- KCd4Ga5S12 (hexagonal axes, rhombohedral, calculated from X-ray cell): density (experimental) 3.961 g/cm³
- MnAl4: density (experimental) 3.624 g/cm³
- CaBe0.75Si1.25 (P6/mmm, AlB2 type, directly measured density, not X-ray): density (experimental) 2.29 g/cm³
- Tm (P63/mmc, hcp): density (experimental) 9.318 g/cm³
- Fe3N: density (experimental) 7.36 g/cm³
- Na2B4O5(OH)4(H2O)3 (tincalconite, mineral, specific gravity): density (experimental) 1.88 g/cm³
- ZnCl2 (Pna21, δ, calculated from lattice parameters): density (experimental) 2.98 g/cm³
- CaWO4 (I41/a, scheelite, given as specific gravity): density (experimental) 6.1 g/cm³
- NaIO4(H2O)3: density (experimental) 3.22 g/cm³
- Cr (bcc): density (experimental) 7.2 g/cm³
- Na4CdGe2S7 (monoclinic, X-ray density): density (experimental) 2.905 g/cm³
- Y2Fe17 (P63/mmc, Th2Ni17 type, X-ray density): density (experimental) 7.267 g/cm³
- SiO2 (tridymite, mineral, given as specific gravity): density (experimental) 2.26 g/cm³
- PbS: density (experimental) 7.7 g/cm³
- In2O3 (cubic): density (experimental) 7.04 g/cm³
- Y2Fe14B (tetragonal): density (experimental) 7 g/cm³
- SiO2 (amorphous, film, deposited by ethyltriethoxysilane pyrolysis at 825 C): density (experimental) 2.14 g/cm³
- La (99.6% pure): density (experimental) 6.155 g/cm³
- As2S3 (monoclinic): density (experimental) 3.48 g/cm³
- SiO2 (cristobalite, cubic): density (experimental) 2.21 g/cm³
- AlF3 (particle specific gravity): density (experimental) 2.9 g/cm³
- Zn2SiO4 (willemite, specific gravity): density (experimental) 4 g/cm³
- Cu5Se4 (athabascaite, calculated from cell): density (experimental) 6.59 g/cm³
- ZnCO3 (R-3c, smithsonite, natural mineral, typical average): density (experimental) 4.45 g/cm³
- Nb0.6Pd0.4 (I-43m, α-Mn type): density (experimental) 10.2 g/cm³
- Hf (P63/mmc, hcp, 298 K): density (experimental) 13.29 g/cm³
- KCl (face-centred cubic): density (experimental) 1.98 g/cm³
- Be3Al2Si6O18 (beryl, yellow variety): density (experimental) 2.69 g/cm³
- Cu8GeSe6 (α, hexagonal): density (experimental) 6.6 g/cm³
- NaAlSi2O6(H2O) (analcite): density (experimental) 2.26 g/cm³
- Al0.06B3.05Be (P6/mmm): density (experimental) 2.43 g/cm³
- MnSiO3 (rhodonite): density (experimental) 3.65 g/cm³